Laboratory data

composition & method & defect level below the conduction band [eV] \\
\hline
Si (shallow donor, for Sb) & experiment & 0.043 \\
GaN (acceptor, n-type, 5.4 MeV He irradiated, proposed identity, for N interstitial) & experiment & 0.95 \\
SiC (4H, acceptor level, Z1/2 centre, n-type, for C vacancy) & experiment & 0.63 \\
Si (acceptor, electron-irradiated n-type, for vacancy-phosphorus complex) & experiment & 0.43 \\
Si (donor, substitutional, for As) & experiment & 0.054 \\
CaF2 (2+ ground state, optical photoionization threshold, approximate, for Yb, 298 K) & experiment & 4 \\